[experimental] FeOOH (Cmcm, lepidocrocite (γ), heat-treated sample, for Fe, 4.2 K): hyperfine field = 45.6 T
[experimental] Y2Co17 (hexagonal, for Y, 4.2 K): hyperfine field = 10.1 T